Experimental results

formula, source, Curie temperature [K]
CsFeF3, experimental, 62
Co7Y2, experimental, 640
"NiFe2O4 (ferromagnetic Curie point, lower end of the magnetic transition region)", experimental, 843
"Ni50Mn37(In0.2Sn0.8)13 (martensite, approximate, martensite phase)", experimental, 185
(Pd0.9965Fe0.0035)0.95Mn0.05 (approximate; reentrant spin glass below 3 K), experimental, 9
"Fe0.295V0.705 (cooled from 725 K, B2 short-range ordered)", experimental, 2
"ErRh4B4 (heat capacity maximum on heating, first-order reentrant superconducting-ferromagnetic transition)", experimental, 0.75
DyOs2, experimental, 15
GdFe8CoTi2 (CeMn6Ni5 type), experimental, 330
Mn5Sn3 (hexagonal NiIn type), experimental, 263
"SmCo4B (P6/mmm, CeCo4B type)", experimental, 510
Ni85.1Co0.5Fe10.1W3.9 (polycrystal), experimental, 603
"Cu0.9Zn0.3Fe1.8O4 (heated in air, slowly cooled)", experimental, 573
GdAl1.9Ni0.1, experimental, 191
GdAl2, experimental, 165
Lu2NiMnO6, experimental, 45
Ba2ZnFe18O30 (U-type hexagonal ferrite), experimental, 673
"La0.7Sr0.3MnO3 (R-3c, ceramic, rhombohedral perovskite, at 50 mT)", experimental, 370
"NdCo9Si2 (I41/amd, BaCd11-derived tetragonal)", experimental, 454
"Fe3Pt (Pm-3m, L1_2, degree of order S = 0.75)", experimental, 394
"CeAgSb2 (P4/nmm, ZrCuSi2 type, onset in M(T))", experimental, 9.6
"Cu0.5Fe0.5Cr2S4 (Fd-3m, spinel, approximate, earlier report)", experimental, 340
"MnCr2S4 (Fd-3m, spinel)", experimental, 74
Zn0.5Mn2.5O4 (spinel), experimental, 20